Laboratory data

Measurements on Mn (enthalpy of vaporization, solid to gaseous atoms) yield a cohesive energy of 68 kcal/mol.

Measurements on Fe (Im-3m, bcc, sublimation enthalpy at 298 K, 298 K) yield a cohesive energy of 96.68 kcal/mol.